Values from experiment

According to lab measurements, Mg (lattice self-diffusion, for Mg) has an activation energy of diffusion of 1.38 eV.

According to lab measurements, Sc2O3 (for O, 1373 to 1573 K) has an activation energy of diffusion of 1.66 eV.

According to lab measurements, SiC (P63mc, 6H, probably substitutional diffusion, for Be, 2223 to 2523 K) has an activation energy of diffusion of 5.2 eV.

According to lab measurements, CaF2 (volume diffusion, for F) has an activation energy of diffusion of 1.59 eV.